In the laboratory, NH4Cl (solid) shows an electronic permittivity of 2.62.

According to lab measurements, NaCl (Fm-3m, rock-salt, 80 K) has an electronic permittivity of 2.34.